{"formula": "(ZrO2)0.91(Y2O3)0.09 (for O)", "source": "experimental", "activation energy of ionic conduction [eV]": 0.8}
{"formula": "Ag2HgI4 (powder, α, pressed powder, 323 to 353 K)", "source": "experimental", "activation energy of ionic conduction [eV]": 0.44}
{"formula": "CdF2 (nominally pure, for F)", "source": "experimental", "activation energy of ionic conduction [eV]": 0.63}
{"formula": "Ag2SO3 (powder, pressed powder, 313 to 353 K)", "source": "experimental", "activation energy of ionic conduction [eV]": 0.8}
{"formula": "Ag2SO4 (powder, α, pressed powder, 703 to 873 K)", "source": "experimental", "activation energy of ionic conduction [eV]": 0.7}
{"formula": "Na2.84Ag1.16Co2(P2O7)2 (for Na, 783 to 903 K)", "source": "experimental", "activation energy of ionic conduction [eV]": 1.36}
{"formula": "TlI (polycrystal, β, from fit of sigma, 363 to 436 K)", "source": "experimental", "activation energy of ionic conduction [eV]": 0.41}
{"formula": "SrF2 (973 to 1283 K)", "source": "experimental", "activation energy of ionic conduction [eV]": 2.14}
{"formula": "AgNO3 (polycrystal, 437 to 480 K)", "source": "experimental", "activation energy of ionic conduction [eV]": 1.46}
{"formula": "Ag1.85Hg0.4Te0.65I1.35 (for Ag)", "source": "experimental", "activation energy of ionic conduction [eV]": 0.15}
{"formula": "KI (cation contribution, for K, 703 to 873 K)", "source": "experimental", "activation energy of ionic conduction [eV]": 1.69}
{"formula": "Sr3Sr1.18Nb1.82O9 (protonic conduction, oxygen-deficient (delta not given), for H)", "source": "experimental", "activation energy of ionic conduction [eV]": 0.97}
{"formula": "KSCN (393 to 448 K)", "source": "experimental", "activation energy of ionic conduction [eV]": 2.13}
{"formula": "Ca0.15Zr0.85O1.85 (cubic, for O, 973 to 1998 K)", "source": "experimental", "activation energy of ionic conduction [eV]": 1.26}
{"formula": "PbI2 (partial conductivity of lead ions, for Pb, 423 to 648 K)", "source": "experimental", "activation energy of ionic conduction [eV]": 1.2926}
{"formula": "TlBr (polycrystal, from fit of sigma, 448 to 568 K)", "source": "experimental", "activation energy of ionic conduction [eV]": 0.8}